Laboratory data

composition & method & density [g/cm³] \\
\hline
Er & experiment & 9.058 \\